| compound | refractive index, lab-measured |
|---|---|
| SiO2 (α-quartz, single value) | 1.549 |
| SiC (α) | 2.68 |
| ZnCl2 (at 589 nm, uniaxial) | 1.687 |
| P2O5 (amorphous, at 587.1 nm) | 1.5 |
| Na4AlBeSi4O12Cl (at 589 nm, tugtupite, least principal value) | 1.496 |
| Cs2SeO4 (at 671 nm, greatest principal value) | 1.5964 |
| Fe4As2O11 (at 589 nm, angelellite, middle principal value) | 2.2 |
| CuFe2(AsO4)2(OH)2(H2O)4 (P21/c, at 589 nm, arthurite, least principal value) | 1.746 |
| HIO3 (at 450 nm, α, axes in IRE convention, c = 5.5379 A, along c, 298 K) | 1.8798 |
| Ca2F2CO3 (at 589 nm, brenkite, greatest principal value) | 1.593 |
| AgCl (film, approximate) | 2.06 |
| Zn3(PO4)2(H2O)4 (at 589 nm, hopeite, middle principal value) | 1.582 |
| CaF2 (at 435.8 nm) | 1.4395 |
| Tl2Mn(SO4)2(H2O)6 (P21/c, at 656.3 nm, schönite type, middle principal value, 298 K) | 1.596 |
| K3Na(SO4)2 (P-3m1, at 589 nm, aphthitalite, along c) | 1.498 |
| ZnS (F-43m, at 1400 nm, sphalerite, synthetic) | 2.28 |
| MgO (polycrystal, infrared, near transmission peak) | 1.7 |
| SiC (F-43m, at 589 nm, 3C) | 2.6525 |
| Al2O3 (R-3c, corundum, ruby, lightly Cr-doped, along c) | 1.755 |
| GaAs (at 546 nm) | 4.025 |
| Ca2Al4Si8O24(H2O)13 (R-3m, at 589 nm, chabazite, along c) | 1.481 |
| ZnSe (at 2300 nm) | 2.44 |
| Na2SiO3 (at 589 nm, least principal value) | 1.49 |
| FeCl2(H2O)2 (at 589 nm, middle principal value) | 1.633 |